By experiment, one obtains for Ce40La40Ru20 (amorphous, film, approximate, Curie-Weiss fit, for Ce) an effective paramagnetic moment of 1.5 μB.
By experiment, one obtains for NdAu2In (Fm-3m, L2_1 (Heusler), for Nd) an effective paramagnetic moment of 3.7 μB.